Experimental results

## Tm
Measured results
unit cell: a = 3.537 Å, c = 5.562 Å

## Ti32Mn59V5Zr4 (P63/mmc, C14 Laves)
Measured results
unit cell: a = 4.86 Å, c = 7.959 Å

## Ti2AlN0.82 (hexagonal H phase)
Measured results
unit cell: a = 2.987 Å, c = 13.622 Å

## Cs2NaDyCl6 (Fm-3m, elpasolite (cubic K2NaAlF6 type))
Measured results
unit cell: a = 10.743 Å

## MnCO3 (R-3c, calcite type (rhodochrosite), 299 K)
Measured results
unit cell: a = 4.777 Å, c = 15.664 Å

## Ti0.47Co0.53 (cubic TiCo)
Measured results
unit cell: a = 2.965 Å

## Cu2NiSnO4 (R-3m, CuFeO2 type)
Measured results
unit cell: a = 3.12 Å, c = 17.3 Å

## Nd2PbSe4 (α, cubic)
Measured results
unit cell: a = 8.88 Å

## Na2TbO3 (β, hexagonal)
Measured results
unit cell: a = 3.35 Å, c = 16.41 Å

## PrBa2(Cu0.9Fe0.1)3O6.9 (tetragonal)
Measured results
unit cell: a = 3.927 Å, c = 11.69 Å

## WO3 (δ, triclinic, 293 K)
Measured results
unit cell: a = 7.313 Å, b = 7.525 Å, c = 7.689 Å

## Ho3Ni7B2 (P63/mmc, 298 K)
Measured results
unit cell: c = 14.307 Å

## Ti2AlC (P63/mmc, powder, 211 MAX)
Measured results
unit cell: c = 13.6 Å

## Ag2Se (α, 523 K)
Measured results
unit cell: a = 4.98 Å

## In1.5Li0.5Mo6Se6 (M2Mo6X6 type, hexagonal)
Measured results
unit cell: a = 8.737 Å, c = 4.5 Å

## NbS2
Measured results
unit cell: a = 3.324 Å

## Al4SiC4 (hexagonal)
Measured results
unit cell: a = 3.281 Å, c = 21.67 Å

## K2ZrSi3O9 (P-6, wadeite)
Measured results
unit cell: a = 6.93 Å, c = 10.18 Å

## CuAsSe2 (R3m, film, hexagonal)
Measured results
unit cell: a = 4.05 Å, c = 19.72 Å

## Ba8Rh2.4Si43.6 (Pm-3n, type-I clathrate, 298 K)
Measured results
unit cell: a = 10.356 Å

## Hf6Co16Ge7 (Fm-3m, Mg6Cu16Si7 type)
Measured results
unit cell: a = 11.566 Å

## CdAl2Te4 (defect chalcopyrite, structure assignment uncertain, 298 K)
Measured results
unit cell: a = 6.011 Å, c = 12.21 Å

## CdCe2S4 (I-43d, Th3P4 type)
Measured results
unit cell: a = 8.69 Å

## Rb3PaF8 (fcc)
Measured results
unit cell: a = 9.6 Å

## Pa (tI2)
Measured results
unit cell: a = 3.925 Å, c = 3.238 Å

## HoFeNi4
Measured results
unit cell: a = 4.89 Å, c = 3.997 Å

## Ba8(VO)6(PO4)2(HPO4)11(H2O)3
Measured results
unit cell: a = 31.685 Å, b = 5.208 Å, c = 7.784 Å

## Cu2SiTe3 (cubic, possibly tetragonal)
Measured results
unit cell: a = 5.93 Å

## NiSi2 (bulk)
Measured results
unit cell: a = 5.407 Å

## Ga2MgO4 (cubic)
Measured results
unit cell: a = 8.295 Å

## La(Mg0.5Ru0.5)O3 (perovskite type)
Measured results
unit cell: a = 7.91 Å

## PuF3
Measured results
unit cell: a = 7.092 Å, c = 7.254 Å